Experimental results

formula & method & density [g/cm³] \\
\hline
NH4Sm(SO4)2(H2O)4 (P21/c, monoclinic) & experiment & 2.65 \\
Gd (293 K) & experiment & 7.899 \\
Cu5InP16 (monoclinic, calculated from X-ray cell) & experiment & 4.07 \\
K3Na(SO4)2 (P-3m1, glaserite (aphthitalite)) & experiment & 2.7 \\
Zn3(AsO4)2(H2O)8 (monoclinic, 298 K) & experiment & 3.33 \\
As (gray (alpha)) & experiment & 5.72 \\
SrTiO3 (tausonite) & experiment & 5.13 \\
Mn2SiO4 (tephroite (olivine)) & experiment & 4.1 \\
Ag2Al (Mg type (hP2)) & experiment & 8.12 \\
SiO2 (quartz, amethyst, given as specific gravity) & experiment & 2.65 \\
NaIO3 & experiment & 4.3 \\
NiS (millerite) & experiment & 5.25 \\
Hg2GeSe4 (tetragonal, low-temperature modification, calculated from X-ray cell) & experiment & 7.179 \\
Ge (298 K) & experiment & 5.323 \\
SiC & experiment & 3.16 \\
Be (printed as specific gravity, 293 K) & experiment & 1.87 \\
ZnS (wurtzite) & experiment & 3.98 \\
LaBO3 (P21/m, high-temperature monoclinic, directly measured density) & experiment & 5.06 \\
Sb2S3 (stibnite, from specific gravity of mineral) & experiment & 4.6 \\
FeCO3 (siderite, mineral, specific gravity) & experiment & 3.96 \\
ThS2 (orthorhombic) & experiment & 7.36 \\
BrF5 (solid, solid at melting point, 212 K) & experiment & 3.09 \\
Mn26.95Pd50.05P23 (amorphous) & experiment & 8.55 \\
Pt0.899Ir0.101 (10% Ir, taken as weight percent) & experiment & 21.6 \\
MnCrF5 (orthorhombic) & experiment & 3.73 \\
MgSiO3 (Pnma, perovskite, orthorhombic Pbnm, from unit cell) & experiment & 4.107 \\
SiC (beta, 293 K) & experiment & 3.21 \\
YS (cubic) & experiment & 4.92 \\
K (295 K) & experiment & 0.851 \\
Mg12Si4O19(OH)2 (Phase B, calculated from crystal structure) & experiment & 3.37 \\
RhSi & experiment & 8.5 \\
TlTe (I4/mcm, tetragonal) & experiment & 8.42 \\